Measured properties

| compound | bond length [Å], measured |
|---|---|
| BiFeO3 (R3c, rhombohedral, longer Fe-O bond, for Fe-O, 298 K) | 2.105 |
| CuZr2(PO4)3 (Cu+-Cu+ pairs sharing one M(1) site, about 20% of sites, for Cu-Cu) | 2.4 |
| SeOF2(NbF5) (for Se-O) | 1.6 |
| Na2SO4 (Fddd, thenardite, for S-O) | 1.477 |
| (NH4)3Tc2Cl8(H2O)2 (P3121, for Tc-Tc) | 2.13 |
| Mn (γ, face-centred tetragonal A6, face-centred tetragonal cell, for Mn-Mn, 298 K) | 2.587 |
| K2SeO4 (Pnma, Se-O(1), corrected for thermal motion, for Se-O) | 1.649 |
| Sn4OF6 (shortest bond at Sn1 site, for Sn-F) | 2.05 |
| Na4Ge9O20 (I41/a, shortest, for Na-O) | 2.325 |
| SeOCl2SbCl5 (short bond, for Se-Cl) | 2.13 |
| SrCl2 (Fm-3m, fluorite, for Sr-Cl) | 3.03 |
| LaMnO3 (powder, long bond of Jahn-Teller distorted octahedron, for Mn-O) | 2.12 |